As measured, Al2SiO4F2 (topaz, 25 g load) is found to have a Knoop hardness of 1250 kgf/mm².